Table 8. Band gap of some solids
Material	Eg (eV)
Na₈Sn₂(Ge₂S₆)₂	2.06
GeRh	0
Na₈Pb₂(Ge₂S₆)₂	2.43
Ge₇Ir₃	0